Values from experiment

compound & method & melting point [°C] \\
\hline
HgTe (cubic) & experiment & 673 \\
K2SO4 & experiment & 1061 \\
TiC (Fm-3m, NaCl type) & experiment & 3067 \\
AgCl & experiment & 455 \\